Laboratory data

- Co1.8Mn1.2O4 (spinel): Curie temperature (measured) 191 K
- ErRh4B4: Curie temperature (measured) 1.2 K
- TmOs2Si2: Curie temperature (measured) 1 K
- ErPt2: Curie temperature (measured) 3 K